{"formula": "HoBa2Cu3O7 (rare-earth sublattice, 2-d order or 3-d correlations only, for Ho)", "source": "experimental", "Néel temperature [K]": 0.15}
{"formula": "Ce(Pt0.7Pd0.3)6Al3 (polycrystal)", "source": "experimental", "Néel temperature [K]": 3.3}
{"formula": "Mn0.8Ni0.2 (γ, fcc)", "source": "experimental", "Néel temperature [K]": 430}
{"formula": "CaMn2O4 (Pbcm, marokite)", "source": "experimental", "Néel temperature [K]": 220}